[measured] Fe (dilute, paramagnetic range below 911 C, for P, 1033 to 1184 K): diffusion prefactor D0 = 0.69 cm²/s
[measured] Ge (high-defect crystal, for Co, 1023 to 1123 K): diffusion prefactor D0 = 0.0044 cm²/s
[measured] SrTiO3 (O2 pressure 50-300 Torr, for O, 1040 to 1550 K): diffusion prefactor D0 = 3.1e-05 cm²/s
[measured] Ge (for Li): diffusion prefactor D0 = 0.002 cm²/s
[measured] Pt (for Pt): diffusion prefactor D0 = 0.14 cm²/s
[measured] Fe (Im-3m, α (bcc), dilute, for H, 288 to 1173 K): diffusion prefactor D0 = 0.00089 cm²/s
[measured] Sn (for Au, along [001], 400 to 510 K): diffusion prefactor D0 = 0.0058 cm²/s
[measured] Cr0.819Ni0.181 (bcc α, for Cr, 1423 to 1688 K): diffusion prefactor D0 = 0.28 cm²/s
[measured] Si (for P, 1173 to 1473 K): diffusion prefactor D0 = 1.1 cm²/s
[measured] Se (polycrystal, trigonal, pressed annealed pellets, 93-96% dense, mainly bulk diffusion assumed, for S): diffusion prefactor D0 = 35000 cm²/s
[measured] Fe (α, for N): diffusion prefactor D0 = 0.008 cm²/s
[measured] Zr0.9834Nb0.0131Ta0.0035 (for Zr, 1173 to 1473 K): diffusion prefactor D0 = 0.0003 cm²/s